Reported measurements

formula & method & unit cell \\
\hline
NbS2 (P63/mmc, 2H) & experiment & a = 3.32 Å, c = 11.97 Å \\
Cs3Ta5O14 (orthorhombic) & experiment & b = 7.428 Å \\
Tb (α', orthorhombic, α'Dy type, low-temperature phase, below room temperature) & experiment & a = 3.605 Å, b = 6.244 Å, c = 5.706 Å \\
CeP (Fm-3m, NaCl type) & experiment & a = 5.909 Å \\